Cu6Sn5 (η, 298 K) by measurement -> density 8.28 g/cm³
MgO (Fm-3m, NaCl type) by measurement -> density 3.58 g/cm³
Se (native selenium) by measurement -> density 4.8 g/cm³
PbS (Fm-3m, galena, specific gravity) by measurement -> density 7.5 g/cm³
Ca12Ba(SiO4)4(SO4)2O3 (dargaite, calculated from X-ray cell) by measurement -> density 3.235 g/cm³
LaF3 (10 mol% Ce-doped) by measurement -> density 5.89 g/cm³
CsRh(SO4)2(H2O)12 (293 K) by measurement -> density 2.22 g/cm³
SiO2 (low tridymite (α), orthorhombic) by measurement -> density 2.28 g/cm³
Fe0.9015Ni0.0985 (α (bcc)) by measurement -> density 7.88 g/cm³
Ag3GaF6(H2O)10 (orthorhombic) by measurement -> density 2.9 g/cm³
PuH3 (P63/mmc, PuH3 type, hexagonal) by measurement -> density 9.61 g/cm³
TiTe2 (P-3m1) by measurement -> density 6.24 g/cm³
KAl4(AsO4)3(OH)4(H2O)6.5 (P-43m, alumopharmacosiderite, calculated from X-ray cell) by measurement -> density 2.676 g/cm³
BaSi2O5 (orthorhombic) by measurement -> density 3.73 g/cm³
Ho by measurement -> density 8.73 g/cm³
(NH4)4Mo8O26(H2O)4 (P-1, triclinic) by measurement -> density 3.13 g/cm³
Sn3Se5Cl2 by measurement -> density 5.32 g/cm³
C (P63/mmc, graphite, specific gravity of natural mineral) by measurement -> density 2.3 g/cm³
Mn(NO3)2(H2O)4 by measurement -> density 2.129 g/cm³
Cs2O2 by measurement -> density 4.74 g/cm³
Ag2S (acanthite or argentite, not distinguished) by measurement -> density 7 g/cm³
CuAl4(AsO4)2(OH)8(H2O)4 (ceruleite, triclinic) by measurement -> density 2.7 g/cm³
Gd2O2S by measurement -> density 7.34 g/cm³
Si(CNS)4 (293 K) by measurement -> density 1.409 g/cm³